[lab-measured] TiN0.82 (Fm-3m, B1 (rock-salt type), disordered vacancies): unit cell = a = 4.228 Å
[lab-measured] Ir (Fm-3m, fcc, 298 K): unit cell = a = 3.84 Å
[lab-measured] Ag2HgSnS4 (wurtzite-stannite): unit cell = c = 6.71 Å
[lab-measured] Nb0.88Zr0.12 (polycrystal, bcc, decomposition product in alloy annealed at 700 C, composition inferred): unit cell = a = 3.332 Å
[lab-measured] NH4Al(SO4)2(H2O)12 (Pa-3, tschermigite): unit cell = a = 12.215 Å
[lab-measured] BAs (F-43m, zincblende): unit cell = a = 4.783 Å
[lab-measured] Ti (P6/mmm, ω, high-pressure phase retained at atmospheric pressure, 298 K): unit cell = a = 4.625 Å, c = 2.813 Å
[lab-measured] Li1.08Ni0.5Co0.2Mn0.3O2 (R-3m, powder): unit cell = a = 2.873 Å, c = 14.245 Å
[lab-measured] BN (P63mc, hexagonal): unit cell = c = 6.661 Å
[lab-measured] UO4(H2O)2 (powder, metastudtite, Pnma setting): unit cell = a = 8.418 Å, b = 8.767 Å, c = 6.494 Å
[lab-measured] PrPdTl (P-62m, Fe2P type): unit cell = a = 7.844 Å, c = 3.93 Å
[lab-measured] VB2 (P6/mmm, AlB2 type): unit cell = a = 3.006 Å, c = 3.056 Å
[lab-measured] S (monoclinic, 298 K): unit cell = a = 11.04 Å, b = 10.98 Å, c = 10.92 Å
[lab-measured] TiAl (P4/mmm, polycrystal, γ, phase in two-phase Ti-Al alloy with about 1 at.% Cr and 0.5 at.% O): unit cell = a = 2.823 Å, c = 4.069 Å
[lab-measured] GaN (P63mc, film, 1e+17 carriers per cm³, wurtzite, undoped n-type, strained 3 um layer on sapphire, along c, 298 K): unit cell = c = 5.185 Å
[lab-measured] MgCNi3 (Pm-3m, cubic antiperovskite): unit cell = a = 3.811 Å
[lab-measured] Mn2GeO4 (α, olivine type): unit cell = a = 5.04 Å
[lab-measured] Ce(IO3)4 (P42/n, tetragonal): unit cell = a = 9.9 Å, c = 5.32 Å
[lab-measured] NaScGe2O6 (monoclinic cell): unit cell = a = 10.12 Å, b = 9.14 Å
[lab-measured] NaAlSi2O6 (polycrystal, jadeite, recovered from high pressure, in multiphase aggregate): unit cell = a = 9.433 Å
[lab-measured] Pd2Al3: unit cell = a = 4.21 Å, c = 5.15 Å
[lab-measured] Fe7(PO4)4(OH)4 (I4122, lipscombite, synthetic): unit cell = a = 5.37 Å, c = 12.81 Å
[lab-measured] ZnO (P63mc, film, wurtzite, lightly Y-doped (0.1 wt% precursor), sol-gel, annealed at 600 C): unit cell = a = 3.246 Å, c = 5.197 Å
[lab-measured] Sr(Fe0.5Sb0.5)O3 (perovskite, (NH4)3FeF6 type): unit cell = a = 7.916 Å
[lab-measured] DyOF (R-3m, rhombohedral, hexagonal axes): unit cell = a = 3.819 Å, c = 19.04 Å
[lab-measured] Tl (hex): unit cell = a = 3.46 Å
[lab-measured] Nb2Al (P42/mnm, FeCr (sigma) type): unit cell = a = 9.967 Å
[lab-measured] VOCl3 (orthorhombic): unit cell = a = 4.963 Å, b = 9.14 Å, c = 11.221 Å
[lab-measured] PbWSeO6 (triclinic): unit cell = a = 6.869 Å, b = 7.24 Å, c = 10.904 Å
[lab-measured] K2Pb(SO4)2 (R-3m, palmierite): unit cell = c = 20.71 Å
[lab-measured] AlN (P63mc, film, wurtzite, as-grown epitaxial film on sapphire, 298 K): unit cell = a = 3.12 Å, c = 4.975 Å
[lab-measured] Ti2AlN (hexagonal H phase, 1073 K): unit cell = a = 3.009 Å